Measured properties

CdGeAs2 (d36) by measurement -> second-harmonic coefficient 282 pm/V
KNbO3 (at 1064 nm, orthorhombic, d33) by measurement -> second-harmonic coefficient 19.6 pm/V
Pb5Ge3O11 (at 1064 nm, d33) by measurement -> second-harmonic coefficient -0.79 pm/V
HgGa2S4 (at 1064 nm, d31, absolute value, measured relative to d36 of HgGa2S4) by measurement -> second-harmonic coefficient 6.7 pm/V
KTiOAsO4 (at 1064 nm, orthorhombic, d33) by measurement -> second-harmonic coefficient 16.2 pm/V
LiNbO3 by measurement -> second-harmonic coefficient -27 pm/V
LiNbO3 (d31) by measurement -> second-harmonic coefficient -4.35 pm/V
LiB3O5 (at 1060 nm, d33, 298 K) by measurement -> second-harmonic coefficient 0.04 pm/V
KNbO3 (at 1064 nm, d31, axes XYZ = b,a,c) by measurement -> second-harmonic coefficient -11.9 pm/V
Ba2NaNb5O15 (at 1064 nm, d31, measured relative to quartz d11) by measurement -> second-harmonic coefficient 12 pm/V
RbTiOPO4 (orthorhombic, d33) by measurement -> second-harmonic coefficient 17.3 pm/V
LiGaS2 (d24, for mid-IR use) by measurement -> second-harmonic coefficient 5.2 pm/V
BeSO4(H2O)4 (at 532.1 nm, d36, measured relative to DKDP) by measurement -> second-harmonic coefficient 0.23 pm/V
K2S2O6 (at 694.3 nm, trigonal, d11) by measurement -> second-harmonic coefficient 0.088 pm/V
BiB3O6 (d25) by measurement -> second-harmonic coefficient 2.3 pm/V
LiNbO3 by measurement -> second-harmonic coefficient -2.1 pm/V
LiIO3 (d31) by measurement -> second-harmonic coefficient 4.4 pm/V
InPS4 (at 1064 nm, tetragonal, d31) by measurement -> second-harmonic coefficient 26.3 pm/V
LiTaO3 (at 852 nm, d33) by measurement -> second-harmonic coefficient 15.1 pm/V
LiNbO3 (d33, near to mid infrared) by measurement -> second-harmonic coefficient 27 pm/V
ZnTe (at 10600 nm, cubic, d14) by measurement -> second-harmonic coefficient 92.1 pm/V
GaSb (F-43m, at 10600 nm, zincblende, d14) by measurement -> second-harmonic coefficient 345 pm/V
Ba2NaNb5O15 (d15) by measurement -> second-harmonic coefficient 13.1 pm/V
GaAs (d25) by measurement -> second-harmonic coefficient 90 pm/V
KTiOAsO4 (at 1064 nm, d31) by measurement -> second-harmonic coefficient 2.8 pm/V
YAl3(BO3)4 (d11) by measurement -> second-harmonic coefficient 1.7 pm/V
KNbO3 (at 1064 nm, d32, absolute measurement) by measurement -> second-harmonic coefficient 10.8 pm/V
RbTiOAsO4 (d33, for mid-infrared use) by measurement -> second-harmonic coefficient 15.8 pm/V
CdGeAs2 (at 10600 nm, tetragonal, d36) by measurement -> second-harmonic coefficient 282 pm/V
GaAs (at 1533 nm, d132) by measurement -> second-harmonic coefficient 119 pm/V
LiTaO3 (d31) by measurement -> second-harmonic coefficient 1 pm/V
CdGeP2 (at 10600 nm, tetragonal, d36) by measurement -> second-harmonic coefficient 100 pm/V